Measured properties

[experimental] Cs (Im-3m, bcc, for Cs-Cs, 293 K): bond length = 5.3 Å
[experimental] Os (shorter of two near-neighbour distances, for Os-Os): bond length = 2.68 Å
[experimental] Zn3P2 (P42/nmc, for Zn-P): bond length = 2.35 Å
[experimental] Zn(S3N2O2)2(AsF6)2(SO2)2 (P21/c, O(1) site, for Zn-O): bond length = 2.07 Å
[experimental] U2AlCu3 (P63/mmc, MgZn2 type, for U-U): bond length = 2.939 Å
[experimental] FeSiF6(H2O)6 (water, first H, for O-H): bond length = 0.924 Å
[experimental] (NH4)2SnBr6 (for Sn-Br): bond length = 2.59 Å
[experimental] LiZnGe (P-6m2, hexagonal, within flat ZnGe layer, for Zn-Ge): bond length = 2.47 Å
[experimental] Eu5Sn3S12 (Pmc21, shortest bond at Eu(1) site, for Eu-S): bond length = 2.945 Å
[experimental] AgNCO (for N-C): bond length = 1.195 Å
[experimental] Be(NH2)2 (tetrahedral metal coordination, for Be-N): bond length = 1.746 Å
[experimental] YSb (six-coordinate structure, for Y-Sb): bond length = 3.08 Å
[experimental] AlN (P63mc, wurtzite, single bond along c, for Al-N, along c): bond length = 1.917 Å
[experimental] Eu2SiO4 (β-Ca2SiO4 type, mean over 10-coordinated Eu site, for Eu-O): bond length = 2.86 Å
[experimental] ZnO (P63mc, zincite, the three equal bonds of four, for Zn-O): bond length = 1.969 Å
[experimental] HfCl4 (ZrCl4 type, shortest of the inequivalent bonds, for Hf-Cl): bond length = 2.295 Å
[experimental] PtBi2 (r, pararammelsbergite type, for Bi-Bi, 298 K): bond length = 3.018 Å
[experimental] Ru (for Ru-Ru): bond length = 2.645 Å
[experimental] LiAlSi2O6 (spodumene (clinopyroxene), mean of 6 bonds, M1 site, for Al-O): bond length = 1.919 Å
[experimental] Ti2AlN (211 MAX phase, for Ti-Al, 10 K): bond length = 2.837 Å
[experimental] CrK(SO4)2(H2O)12 (water 2, H2, for O-H): bond length = 0.95 Å
[experimental] SrMnF5(H2O) (equatorial F, medium bond, for Mn-F): bond length = 1.872 Å
[experimental] Ba3CuSb2O9 (shorter of two Cu-O distances, dynamically averaged, for Cu-O): bond length = 2.065 Å
[experimental] Ca3Cr2Si3O12 (Ia-3d, garnet, X site, longer of two sets of four, for Ca-O): bond length = 2.499 Å